## Ti (polycrystal, commercially pure, ASTM grade 1, 298 K)
Lab-measured results
Poisson's ratio: 0.34

## KAlSi3O8 (orthoclase, 298 K)
Lab-measured results
Poisson's ratio: 0.31

## Mg (annealed, 298 K)
Lab-measured results
Poisson's ratio: 0.29

## CaF2 (powder, isotropic compact, extrapolated from high pressure to full density)
Lab-measured results
Poisson's ratio: 0.26

## SiC (ceramic, commercial dense grade, nil apparent porosity)
Lab-measured results
Poisson's ratio: 0.15

## Al2O3 (ceramic)
Lab-measured results
Poisson's ratio: 0.238

## Al2O3 (ceramic, 99.9% Al2O3, translucent)
Lab-measured results
Poisson's ratio: 0.23

## W (Im-3m, bcc, 298 K)
Lab-measured results
Poisson's ratio: 0.3

## Th0.977Ca0.023O1.977 (ceramic, ThO2 + 0.5 wt% CaO, sintered, 298 K)
Lab-measured results
Poisson's ratio: 0.282

## AlN
Lab-measured results
Poisson's ratio: 0.287

## Au (-S12/S11 from single-crystal elastic constants, along [100], 298 K)
Lab-measured results
Poisson's ratio: 0.46

## Y (P63/mmc, hcp, production-grade metal)
Lab-measured results
Poisson's ratio: 0.265